Values from experiment

When Ag (373 K) is measured, the Seebeck coefficient is 2 μV/K.
When TiC (298 K) is measured, the Seebeck coefficient is -11.2 μV/K.
Researchers measured Pr (polycrystal, approximate, 60 K) and found that its Seebeck coefficient is -4.5 μV/K.
When Mg2Si0.3Sn0.7 (1.7e+20 carriers per cm³, n-type, doped, nominal composition) is measured, the Seebeck coefficient is -158 μV/K.
When Dy (100 K) is measured, the Seebeck coefficient is -4.1 μV/K.
When Sn (300 K) is measured, the Seebeck coefficient is -1 μV/K.
Researchers measured Cu (273 K) and found that its Seebeck coefficient is 1.73 μV/K.
Researchers measured Re (older Pb reference scale, 80 K) and found that its Seebeck coefficient is 0.08 μV/K.
Researchers measured U (1000 K) and found that its Seebeck coefficient is 16.7 μV/K.
When Cu2GeS3 (3e+17 carriers per cm³, p-type, 298 K) is measured, the Seebeck coefficient is 439 μV/K.
Researchers measured Co (older Pb reference scale, 300 K) and found that its Seebeck coefficient is -30.8 μV/K.
When CoP3 (Im-3, polycrystal, 2.7e+19 carriers per cm³, skutterudite, p-type, hot-pressed, 97.5% dense, 298 K) is measured, the Seebeck coefficient is 30 μV/K.
Researchers measured TiN0.79 and found that its Seebeck coefficient is -5.4 μV/K.
When Sb (rhombohedral, along bisectional axis, in the basal plane, 300 K) is measured, the Seebeck coefficient is 50 μV/K.
When Rh (873.1 K) is measured, the Seebeck coefficient is -1.27 μV/K.
Researchers measured Mg (273 K) and found that its Seebeck coefficient is -1.3 μV/K.